When Pb is measured, the bulk modulus is 38 GPa. When Pb0.939Tl0.061 (from single-crystal elastic constants, 77 K) is measured, the bulk modulus is 47.2 GPa. When LiScSi2O6 (P21/c, high-pressure P21/c clinopyroxene, high-pressure phase, K0 referred to zero pressure) is measured, the bulk modulus is 85 GPa. Researchers measured TlCl and found that its bulk modulus is 23.5 GPa. When LiF is measured, the bulk modulus is 65.4 GPa. When Gd (P63/mmc, hcp, 293 K) is measured, the bulk modulus is 38.32 GPa. Researchers measured Na (0 K) and found that its bulk modulus is 7.41 GPa. When U (polycrystal, as cast, 298 K) is measured, the bulk modulus is 121 GPa.